As measured, Li (Im-3m, bcc) is found to have a heat of fusion of 3 kJ/mol. BrF3 (orthorhombic) was studied experimentally, and its heat of fusion equals 12.03 kJ/mol. MgF2 was studied experimentally, and its heat of fusion equals 58 kJ/mol. As measured, KNO2 is found to have a heat of fusion of 16.7 kJ/mol. As measured, Ti is found to have a heat of fusion of 14.6 kJ/mol. As measured, H3PO2 is found to have a heat of fusion of 9.76 kJ/mol. Rh (Fm-3m, fcc) was studied experimentally, and its heat of fusion equals 26.593 kJ/mol. As measured, Hg (solid) is found to have a heat of fusion of 2.372 kJ/mol. Zr (cubic) was studied experimentally, and its heat of fusion equals 20.92 kJ/mol. As measured, Na2MoO4 (γ-orthorhombic) is found to have a heat of fusion of 15.08 kJ/mol. As measured, Bi2S3 is found to have a heat of fusion of 78.2 kJ/mol. MgF2 (1536 K) was studied experimentally, and its heat of fusion equals 58.16 kJ/mol.